Reported measurements

NaCl (Fm-3m, halite) | experimental | thermal conductivity 6.1 W/(m K)
TiO2 (typical value, 1473.2 K) | experimental | thermal conductivity 3.2 W/(m K)
Li (solid at melting point, 453.5 K) | experimental | thermal conductivity 71 W/(m K)
KAl3Si3O10(OH)2 (muscovite) | experimental | thermal conductivity 2.21 W/(m K)
W (approximate value, wire) | experimental | thermal conductivity 170 W/(m K)
Si3N4 (ceramic, hot isostatically pressed, mean over range, 300 to 1260 K) | experimental | thermal conductivity 25 W/(m K)
Bi2Te2.5Se0.5 (polycrystal, n-type, fiber core, 298 K) | experimental | thermal conductivity 0.64 W/(m K)
Na2HPO4(H2O)12 | experimental | thermal conductivity 0.5 W/(m K)
Pt (573 K) | experimental | thermal conductivity 73 W/(m K)
ZrN (Fm-3m, B1) | experimental | thermal conductivity 17 W/(m K)
WC | experimental | thermal conductivity 100 W/(m K)
Cd (solid at melting point, 594 K) | experimental | thermal conductivity 93 W/(m K)
C (monolayer, graphene, 350 K) | experimental | thermal conductivity 2500 W/(m K)
Li (77 K) | experimental | thermal conductivity 152 W/(m K)
H2O (ice, 243 K) | experimental | thermal conductivity 2.68 W/(m K)
Pt (400 K) | experimental | thermal conductivity 71.8 W/(m K)